CeO2 (Fm-3m, fluorite) by measurement -> zone-centre TO phonon 275 cm⁻¹
RbI (298 K) by measurement -> zone-centre TO phonon 74.3 cm⁻¹
CdS (E1, in the basal plane) by measurement -> zone-centre TO phonon 239.6 cm⁻¹
AlN (hexagonal, E1) by measurement -> zone-centre TO phonon 670 cm⁻¹
InP (300 K) by measurement -> zone-centre TO phonon 307 cm⁻¹
MgO (cubic, 298 K) by measurement -> zone-centre TO phonon 402 cm⁻¹
Mg0.51Zn0.49O (film, cubic, lower-frequency, weaker of two TO modes) by measurement -> zone-centre TO phonon 388 cm⁻¹
NiO (298 K) by measurement -> zone-centre TO phonon 401 cm⁻¹
SiC (F-43m, 3C, 298 K) by measurement -> zone-centre TO phonon 796.2 cm⁻¹
TlCl (Pm-3m, CsCl type) by measurement -> zone-centre TO phonon 63.7 cm⁻¹
SiC (F-43m, film, 3C, strained epilayer on Si, about 1.18 GPa residual stress) by measurement -> zone-centre TO phonon 791.9 cm⁻¹
CdO (Fm-3m, NaCl type) by measurement -> zone-centre TO phonon 270 cm⁻¹
ZnS0.06Se0.94 (Se-like (ZnSe-like) mode of two-mode mixed crystal) by measurement -> zone-centre TO phonon 207 cm⁻¹
LiF (main mode of two-oscillator fit, 1060 K) by measurement -> zone-centre TO phonon 271 cm⁻¹
CsCl (Pm-3m, CsCl type) by measurement -> zone-centre TO phonon 101 cm⁻¹
CdTe (F-43m, zincblende, 298 K) by measurement -> zone-centre TO phonon 139 cm⁻¹
C (Fd-3m, diamond, approximate value, Raman shift) by measurement -> zone-centre TO phonon 1333 cm⁻¹
CdS (wurtzite, E1, in the basal plane) by measurement -> zone-centre TO phonon 242 cm⁻¹
LiBr (300 K) by measurement -> zone-centre TO phonon 170.9 cm⁻¹
C (diamond, natural diamond, first-order Raman line) by measurement -> zone-centre TO phonon 1332 cm⁻¹
CdSe0.85Te0.15 (P63mc, wurtzite, CdSe-like mode, average of A1 and E1, 300 K) by measurement -> zone-centre TO phonon 173 cm⁻¹
In0.53Ga0.47As (zincblende, GaAs-type mode, 298 K) by measurement -> zone-centre TO phonon 254 cm⁻¹
AgCl (298 K) by measurement -> zone-centre TO phonon 101 cm⁻¹
Al0.2Ga0.8N (film, E1, lower-frequency mode, strained on GaN, in the basal plane) by measurement -> zone-centre TO phonon 570.3 cm⁻¹